In the laboratory, CaTiO3 (perovskite) shows a heat of fusion of 56.65 kJ/mol. In the laboratory, Zn (hcp) shows a heat of fusion of 7.12 kJ/mol. According to lab measurements, Ag has a heat of fusion of 11.2 kJ/mol. According to lab measurements, Yb (β) has a heat of fusion of 7.657 kJ/mol. According to lab measurements, Hf has a heat of fusion of 27.2 kJ/mol. According to lab measurements, POCl3 has a heat of fusion of 13.1 kJ/mol. In the laboratory, LiBO2 shows a heat of fusion of 33.8 kJ/mol. In the laboratory, H3PO2 shows a heat of fusion of 9.666 kJ/mol. In the laboratory, SbCl3 shows a heat of fusion of 12.69 kJ/mol. According to lab measurements, NbO has a heat of fusion of 84 kJ/mol. According to lab measurements, Ca2Fe2O5 has a heat of fusion of 151 kJ/mol. According to lab measurements, Tl2O has a heat of fusion of 30 kJ/mol.